Experimental results

composition & method & density [g/cm³] \\
\hline
Ge (300 K) & experiment & 5.3 \\
Mn3Al2Si3O12 (Ia-3d, garnet, 298 K) & experiment & 4.2 \\
K2Ba(CrO4)2 (from specific gravity) & experiment & 3.6 \\
Li (specific gravity at 60/60 F) & experiment & 0.53 \\
Mg2CaAl2Mn(PO4)4(OH)2(H2O)8 (whiteite-(CaMnMg), monoclinic) & experiment & 2.6 \\
Mo2C (P-3m1, Mo2C type, hexagonal) & experiment & 9.1 \\
Ca(ClO2)2 (293 K) & experiment & 2.6 \\
Mn2(AsO4)(OH) (Pnnm, eveite, measured specific gravity) & experiment & 3.8 \\
ZnI2 & experiment & 4.7 \\
BaAl2Nd2B12O25 (P6mm, directly measured) & experiment & 3.8 \\
Fe3O4 (magnetite, specific gravity) & experiment & 5.2 \\
Na4Sn3F10 (C2/c) & experiment & 3.4 \\
C (graphite, from specific gravity) & experiment & 2.3 \\
FeS2 (Pa-3, pyrite) & experiment & 5 \\
MgCl2 (printed as relative density, 298 K) & experiment & 2.3 \\
GeO2 (tetragonal) & experiment & 6.3 \\
Ni3B & experiment & 8.2 \\
Ni (fcc, printed as specific gravity, 293 K) & experiment & 8.9 \\
AgSbTe2 (cubic) & experiment & 7.1 \\
Ca (bcc, 773 K) & experiment & 1.5 \\
Pr (293 K) & experiment & 6.8 \\
CdP2 (Pna21, α) & experiment & 4.2 \\
ZnIn2Te4 (I-4) & experiment & 5.8 \\
WB (tetragonal) & experiment & 16 \\